Experimental results

PbS (Fm-3m, galena, 273 to 373 K) by measurement -> volume thermal expansion coefficient 55.782 10⁻⁶/K
ZrO2 (P21/c, baddeleyite, 293 to 1273 K) by measurement -> volume thermal expansion coefficient 21.2 10⁻⁶/K
CaI2 (P-3m1, 293 to 423 K) by measurement -> volume thermal expansion coefficient 91 10⁻⁶/K
MgO (Fm-3m, periclase, 1800 K) by measurement -> volume thermal expansion coefficient 51.3 10⁻⁶/K
Mg2SiO4 (Pnma, forsterite, 300 K) by measurement -> volume thermal expansion coefficient 27.2 10⁻⁶/K
RbCl (Fm-3m, rock salt, 300 K) by measurement -> volume thermal expansion coefficient 114.4 10⁻⁶/K
MgSiO3 (R-3, akimotoite (ilmenite type), constant fitted to zero-pressure data, 298 to 876 K) by measurement -> volume thermal expansion coefficient 24.8 10⁻⁶/K
MgAl2O4 (spinel, 1500 K) by measurement -> volume thermal expansion coefficient 31 10⁻⁶/K
KBr (mean over a range from 273 K) by measurement -> volume thermal expansion coefficient 110 10⁻⁶/K
AsI3 (R-3, D0_5, trigonal, 78 to 352 K) by measurement -> volume thermal expansion coefficient 170 10⁻⁶/K
H2O (hexagonal ice, 200 K) by measurement -> volume thermal expansion coefficient 108.4 10⁻⁶/K
K2CrO4 (273 to 373 K) by measurement -> volume thermal expansion coefficient 113.4 10⁻⁶/K
SO3 (mean over range, 83 to 195 K) by measurement -> volume thermal expansion coefficient 280 10⁻⁶/K
Na2B4O7(H2O)10 (85 to 290 K) by measurement -> volume thermal expansion coefficient 100 10⁻⁶/K
PbS (Fm-3m, galena, 300 K) by measurement -> volume thermal expansion coefficient 58.1 10⁻⁶/K
Cs0.89Fe3.9Si3.08Al0.02O10(OH)2 (C2/m, Cs-tetra-ferri-annite, 296 to 708 K) by measurement -> volume thermal expansion coefficient 30.9 10⁻⁶/K